BaO by measurement -> heat of fusion 58 kJ/mol
As (α) by measurement -> heat of fusion 24.44 kJ/mol
Cr2O3 by measurement -> heat of fusion 130 kJ/mol
Mn (δ) by measurement -> heat of fusion 13.4 kJ/mol
Ti (β) by measurement -> heat of fusion 14.15 kJ/mol
NaCl by measurement -> heat of fusion 30.3 kJ/mol
Na2S by measurement -> heat of fusion 19.3 kJ/mol
CsCl by measurement -> heat of fusion 20.38 kJ/mol
AgBr (Fm-3m, rock-salt) by measurement -> heat of fusion 8.49 kJ/mol
Cd by measurement -> heat of fusion 6.11 kJ/mol
Bi0.6Tl0.4 (δ) by measurement -> heat of fusion 7.24 kJ/mol
In by measurement -> heat of fusion 3.34 kJ/mol
BeBr2 by measurement -> heat of fusion 10 kJ/mol
Sr by measurement -> heat of fusion 8 kJ/mol
Bi2S3 (orthorhombic) by measurement -> heat of fusion 79.37 kJ/mol
Nb by measurement -> heat of fusion 31.1 kJ/mol